Laboratory data

Ti (electron-beam melted, HV 10) | experimental | Vickers hardness 90 kgf/mm²
ZrN (bulk material) | experimental | Vickers hardness 1500 kgf/mm²
C (Fd-3m, (001) face, diamond, natural type IIa, 1 kg load, along <100>, 293 K) | experimental | Vickers hardness 10500 kgf/mm²
Zn (electrolytically polished) | experimental | Vickers hardness 35 kgf/mm²
Ti (polycrystal, selective laser melted part, 0.2 kgf load, average) | experimental | Vickers hardness 281 kgf/mm²
ZrN | experimental | Vickers hardness 1988 kgf/mm²
HfMoNbTaTiZr (polycrystal, as cast, 298 K) | experimental | Vickers hardness 505 kgf/mm²
Ta (polycrystal, HV 10, sintered, rolled to 2.6 mm, annealed 1160 °C 30 min) | experimental | Vickers hardness 111 kgf/mm²
CrB2 (hexagonal, microhardness, 50 g load) | experimental | Vickers hardness 1700 kgf/mm²
Fe3C (Pnma, cementite) | experimental | Vickers hardness 800 kgf/mm²
YbB66 (polycrystal, 200 g load) | experimental | Vickers hardness 3960 kgf/mm²
TaC (microhardness) | experimental | Vickers hardness 2380 kgf/mm²
Al2O3 (ceramic) | experimental | Vickers hardness 1700 kgf/mm²
Pd1.99As0.81Bi0.20 (palladobismutharsenide, average, 25 g load) | experimental | Vickers hardness 450 kgf/mm²
Al (298 K) | experimental | Vickers hardness 24 kgf/mm²
Rh (Fm-3m, film, fcc, as electroplated) | experimental | Vickers hardness 800 kgf/mm²
ZrC (Fm-3m, ceramic, NaCl type) | experimental | Vickers hardness 2930 kgf/mm²
Sm (polycrystal, α, as cast, 298 K) | experimental | Vickers hardness 42 kgf/mm²
Fe2N (ξ, orthorhombic, approximate, nitrided layer on pure iron) | experimental | Vickers hardness 260 kgf/mm²
Al2O3 (ceramic, hot-pressed, MgO additive, density 3.97 g/cm3) | experimental | Vickers hardness 2000 kgf/mm²
HfC | experimental | Vickers hardness 2910 kgf/mm²
U (polycrystal, α, coarse-grain, 300 K) | experimental | Vickers hardness 185 kgf/mm²
MgAl2O4 (ceramic, spinel, HV2.5 load, dense) | experimental | Vickers hardness 1200 kgf/mm²
Fe (powder, microhardness of powder particles, 10 um indent diagonal, load-dependent) | experimental | Vickers hardness 143 kgf/mm²
ZrO2 (approximate, martensite formed on cooling) | experimental | Vickers hardness 1000 kgf/mm²
Pd (annealed) | experimental | Vickers hardness 38 kgf/mm²
TiC (approximate value) | experimental | Vickers hardness 3000 kgf/mm²
Fe3Si (particles in silicon-containing brass) | experimental | Vickers hardness 950 kgf/mm²
Ni (film, electrodeposited from sulfamate-chloride bath) | experimental | Vickers hardness 190 kgf/mm²
Pd0.907Mn0.093 (polycrystal, annealed, 298 K) | experimental | Vickers hardness 85 kgf/mm²
Si3N4 (ceramic, commercial hot-pressed ceramic) | experimental | Vickers hardness 1550 kgf/mm²
Pt (fcc, 298 K) | experimental | Vickers hardness 45 kgf/mm²